Researchers measured LiSn (ζ) and found that its formation enthalpy is -70.2 kJ/mol.